## GdTiO3
Experimental results
magnetic order: ferrimagnetic

## Pd0.95Gd0.05
Experimental results
magnetic order: ferromagnetic

## La2CoO4
Experimental results
magnetic order: antiferromagnetic

## Nd0.5Ca0.5MnO3 (CE-type)
Experimental results
magnetic order: antiferromagnetic

## GdMnO3 (orthorhombic)
Experimental results
magnetic order: antiferromagnetic

## YMnO3 (hexagonal, A-type)
Experimental results
magnetic order: antiferromagnetic

## GdH1.8 (dihydride phase)
Experimental results
magnetic order: antiferromagnetic

## Co75B10Si15 (amorphous, rapidly quenched from the liquid)
Experimental results
magnetic order: ferromagnetic

## Fe2Hf (Laves phase)
Experimental results
magnetic order: ferromagnetic

## Pt3Mn (polycrystal, atomically ordered)
Experimental results
magnetic order: ferromagnetic

## UCo5
Experimental results
magnetic order: ferromagnetic

## Zn0.93Mn0.07O (P63mc, film, wurtzite)
Experimental results
magnetic order: ferromagnetic

## AlFe3N
Experimental results
magnetic order: ferromagnetic

## Nd2NiCrO6 (hydrothermal, orthorhombic, from room-temperature hysteresis, 298 K)
Experimental results
magnetic order: ferromagnetic

## SmMn2Ge2 (reentrant ferromagnet)
Experimental results
magnetic order: ferromagnetic

## Gd3Ni
Experimental results
magnetic order: antiferromagnetic